Experimental results

- Lu2SiO5 (C2/c, Ce-doped, mean of SiO4 tetrahedron, for Si-O, 298 K): bond length (experimental) 1.6198 Å
- Sn (semiconducting tin, for Sn-Sn): bond length (experimental) 2.8 Å